Laboratory data

| compound | Young's modulus [GPa], experimental |
|---|---|
| C (diamond, along [110]) | 1163.6 |
| TiSi2 | 260 |
| Ir | 528 |
| Mo (fibre, tensile modulus) | 358 |
| Al2O3 (ceramic, medical grade, grain size 1.8 to 4.5 um) | 380 |
| W0.951Re0.049 (polycrystal, bcc, as wrought, 293 K) | 400 |
| CaCO3 (polycrystal, pressed powder compact, extrapolated to zero porosity, 298 K) | 88.3 |
| ZrB2 (polycrystal value derived from single-crystal data, 298 K) | 525 |
| Si3N4 (amorphous, film, LPCVD film from CMOS process, tensile stress 1040 MPa) | 195 |
| Th (293 K) | 80 |
| Fe80B20 (amorphous, metallic glass, 298 K) | 166 |
| Ni (soft temper, typical value, 293 K) | 199.5 |
| Fe (polycrystal, approximate value) | 210 |
| Al70Pd20Mn10 (icosahedral quasicrystal, 298 K) | 200 |
| Cu (polycrystal, 99.997% Cu, cold-drawn rod) | 127.7 |
| Mg85Y10Cu5 (amorphous, metallic glass ribbon) | 44 |
| As (rhombohedral) | 75.8 |
| Ta2Be17 (polycrystal, pressed, 97.0% dense, 1643 K) | 89.73 |
| BN (ceramic, along a, 1273 K) | 11.4 |
| SiC (ceramic, hot-pressed, mean over range, 300 to 1260 K) | 450 |
| Sn (polycrystal) | 45.11 |
| Be (P63/mmc, hcp) | 293 |
| Ce | 31 |
| Si3N4 (ceramic, sintered, with sintering aids, average of commercial grades) | 276 |